| Crystal | Eg (eV) |
|---|---|
| MgPtSi | 0 |
| Sc5Si3 | 0 |